Experiments find that B (β-rhombohedral, indirect, 298 K) has a band gap of 1.5 eV.
Experiments find that InN (P63mc, wurtzite, 300 K) has a band gap of 0.61 eV.
Experiment gives Cu2SrGeS4 (trigonal) a band gap of 2.8 eV.
Experiments find that CrSi2 (bulk sample, 300 K) has a band gap of 0.34 eV.
Experiment gives CuGa(Se0.375Te0.625)2 a band gap of 1.44 eV.
Experiments find that InN (hexagonal, reported values vary greatly, 293 K) has a band gap of 0.7 eV.
Experiments find that CuInSnS4 (film, spray pyrolysis) has a band gap of 1.1 eV.
Experiments find that MoO3 has a band gap of 3.24 eV.
Experiments find that Cs2PdBr6 (vacancy-ordered double perovskite) has a band gap of 1.6 eV.
Experiment gives NaI (Fm-3m) a band gap of 5.9 eV.
Experiments find that PbTe (Fm-3m, rock-salt, direct, at L point, 0 K) has a band gap of 0.19 eV.
Experiment gives CsI (host lattice of activated phosphor) a band gap of 6.4 eV.
Experiment gives LaMnO3 (perovskite) a band gap of 1.1 eV.
Experiments find that InAs (direct, 300 K) has a band gap of 0.36 eV.
Experiments find that Cu5LuSe4 (hexagonal, thermal gap from conductivity, conductivity) has a band gap of 1.0 eV.
Experiments find that Tl2S has a band gap of 1.2 eV.